Values from experiment

formula & method & heat capacity [J/(mol K)] \\
\hline
Pb (298 K) & experiment & 26.88 \\
ZrO2 (P21/c, baddeleyite, 298 K) & experiment & 56.23 \\
PbO2 (298 K) & experiment & 64.4 \\
Be (mean over 0 to 100 C, 273 to 373 K) & experiment & 16.9 \\
Bi2Sr2CaCu2O8 (approximate value, nominal composition, 290 K) & experiment & 302 \\
ThO2 (300 K) & experiment & 62.1 \\
ZnF2 (P42/mnm, rutile) & experiment & 66 \\
Zn (room temperature or 0-100 C mean) & experiment & 25.3 \\